| formula | thermal conductivity [W/(cm K)], experimental |
|---|---|
| Cu0.706Zn0.294 (brass, 30% Zn by weight, 573 K) | 1.48 |
| Y3Al5O12 (ceramic, 473 K) | 0.067 |